Experimental results

Q: What longitudinal speed of sound has been measured for GaAs (F-43m, zincblende, along [111])?
A: 5.4 km/s.

Q: What longitudinal speed of sound has been measured for Ba0.075Sr0.025Yb0.1Co4Sb12 (Im-3, polycrystal, skutterudite, 99.4% dense, 298 K)?
A: 4.65 km/s.